LiBH4 (orthorhombic, 298 K) | experimental | unit cell a = 7.179 Å, b = 4.437 Å, c = 6.803 Å
Ti0.9V0.1C0.4H0.95 (fcc) | experimental | unit cell a = 4.296 Å
CaHPO4(H2O)2 (brushite) | experimental | unit cell a = 5.812 Å, b = 15.18 Å, c = 6.239 Å
H0.33V0.33W0.67O3 (hexagonal WO3 type) | experimental | unit cell a = 7.25 Å, c = 3.87 Å
CrB41 (R-3m, powder, β-rhombohedral boron type, hexagonal axes, approximate composition) | experimental | unit cell a = 10.967 Å, c = 23.851 Å
Hg3Te2Br2 (I213, cubic) | experimental | unit cell a = 9.54 Å
Ni2In3 (P-3m1, δ', D5_13) | experimental | unit cell a = 4.387 Å, c = 5.295 Å
Sr0.5Sm0.5CoO3 (powder, orthorhombic, nominal oxygen content) | experimental | unit cell a = 5.37 Å, b = 5.39 Å, c = 7.6 Å
Na6YSc(Si2O7)2 (P63) | experimental | unit cell a = 10.726 Å
K0.4MoS2 (2H) | experimental | unit cell a = 3.204 Å, c = 16.58 Å
Sr (P63/mmc, β, hcp, high-temperature phase) | experimental | unit cell a = 4.31 Å, c = 7.05 Å
PdGe (orthorhombic) | experimental | unit cell a = 6.258 Å, b = 5.78 Å, c = 3.48 Å
Ba8Zn2.1Ge41.5 (Pm-3n, type-I clathrate, 2.4 framework vacancies per formula, 298 K) | experimental | unit cell a = 10.684 Å
Tl (hexagonal) | experimental | unit cell a = 3.46 Å, c = 5.53 Å
SiMg2 (cubic) | experimental | unit cell a = 6.403 Å
Ti0.260Co0.242Ga0.498 (298 K) | experimental | unit cell a = 11.92 Å